Values from experiment

Researchers measured Au (Fm-3m, directly measured) and found that its density is 19.3 g/cm³.